OsNb has a band gap of 0 eV. It is a metal. OsS2 has a 2.0 eV band gap.